Laboratory data

P3N3Cl6 (orthorhombic) by measurement -> unit cell a = 12.99 Å, b = 14.09 Å, c = 6.19 Å